Reported measurements

Mg0.4Fe1.6SiO4 (Pnma, at 589 nm, olivine, natural mineral, minor Mn and Ca, middle principal value) by measurement -> refractive index 1.828
NaMg2Al3Si2O10(OH)2 (at 589 nm, preiswerkite, middle principal value) by measurement -> refractive index 1.614
SrSO4 (at 687 nm, celestine, middle principal value, 291 K) by measurement -> refractive index 1.6198
TiO2 (I41/amd, at 589 nm, anatase, in the basal plane, 723 K) by measurement -> refractive index 2.552
LiNbO3 (film, at 632.8 nm, TE polarization, sputtered on sapphire) by measurement -> refractive index 2.28
MnCl2 (white light, in the basal plane) by measurement -> refractive index 1.708
K2ZrSi3O9 (P63/m, at 589 nm, wadeite, along c) by measurement -> refractive index 1.655
Li2CO3 (at 589 nm, middle principal value) by measurement -> refractive index 1.567
CsI (at 589 nm, stable at room temperature) by measurement -> refractive index 1.787
Na3Sc(SO4)3(H2O)5 (P63, at 589 nm, hexagonal, along c) by measurement -> refractive index 1.52
Al6Si2O13 (at 589 nm, mullite, artificial, free of Fe2O3 and TiO2, middle principal value) by measurement -> refractive index 1.644
AgI (infrared) by measurement -> refractive index 2.1
CuCN (at 589 nm, orthorhombic, greatest principal value) by measurement -> refractive index 2.07
MnSiO3 (at 589 nm, rhodonite, mean of the principal indices) by measurement -> refractive index 1.72
Ag3AsS3 (at 690 nm, along c, 293 K) by measurement -> refractive index 2.69
Pb4SiO6 (at 589 nm, α, middle principal value) by measurement -> refractive index 2.34
PbAl2(CO3)2(OH)4(H2O) (at 589 nm, dundasite, greatest principal value) by measurement -> refractive index 1.742
Ca3Si2O7(H2O)3 (at 589 nm, afwillite, greatest principal value) by measurement -> refractive index 1.63
NaAlSi2O6 (C2/c, jadeite, approximate average for gem material) by measurement -> refractive index 1.66
(NH4)0.635K0.365Al(SO4)2(H2O)12 (at 686 nm) by measurement -> refractive index 1.4553
ZnS (at luminescence light) by measurement -> refractive index 2.3
SiO2 (amorphous, at 633 nm, synthetic fused silica, HPFS 7980) by measurement -> refractive index 1.457
CaAl2O4 (at 589 nm, monoclinic, greatest principal value) by measurement -> refractive index 1.663
(NH4)2Zn(SO4)2(H2O)6 (at 589 nm, greatest principal value) by measurement -> refractive index 1.4996